## Ni0.780Fe0.215Ta0.005 (composition converted from weight percent, balance Fe)
Experimental results
resistivity: 22 μΩ cm

## Al (ideal part, residual resistivity subtracted, corrected for thermal expansion, 100 K)
Experimental results
resistivity: 0.4401 μΩ cm

## Ce (residual resistivity subtracted, 295 K)
Experimental results
resistivity: 81 μΩ cm

## Co (P63/mmc, hexagonal, bulk)
Experimental results
resistivity: 5.6 μΩ cm